Laboratory data

Experiment gives FeSi2 (β, orthorhombic, 300 K) a unit cell of a = 9.879 Å, b = 7.799 Å, c = 7.839 Å. Experiments find that Na4Sn3S8 (monoclinic) has a unit cell of a = 11.427 Å, b = 7.337 Å, c = 17.621 Å. Experiments find that Os has a unit cell of a = 2.724 Å. Experiments find that Ca4Si6O15(OH)2(H2O)4 (gyrolite, pseudohexagonal cell) has a unit cell of a = 9.72 Å.